GaAs (muonium donor, 0/+, tetrahedral site, thermal ionization energy, tentative assignment, for Mu, 600 to 950 K) by measurement -> defect level below the conduction band 0.45 eV
Si (interstitial B, single donor (0/+), negative-U, for B) by measurement -> defect level below the conduction band 0.13 eV
Si (acceptor, after irradiation, for oxygen-vacancy pair (A-center)) by measurement -> defect level below the conduction band 0.17 eV
Si (for dislocation) by measurement -> defect level below the conduction band 0.63 eV
Si (donor, light doping of a few ppm, for P) by measurement -> defect level below the conduction band 0.045 eV
Si (for divacancy) by measurement -> defect level below the conduction band 0.21 eV
InP (electron trap, for Fe) by measurement -> defect level below the conduction band 0.58 eV
Si (quenched, float zone, for Mn) by measurement -> defect level below the conduction band 0.11 eV
GaAs (double acceptor, Ni+/Ni2+ level, Ga site, for Ni) by measurement -> defect level below the conduction band 0.4 eV
Si (charge transition (-/0), approximate, ion-irradiated n-type collector, for divacancy) by measurement -> defect level below the conduction band 0.41 eV
Si (Er-related deep trap, Er-implanted and annealed, for Er) by measurement -> defect level below the conduction band 0.2 eV
ZnS (donor, Cl on S site, for Cl) by measurement -> defect level below the conduction band 0.1 eV